{"formula": "Pr2Si2O7 (P41, β, X-ray density)", "source": "experimental", "density [g/cm³]": 5.3}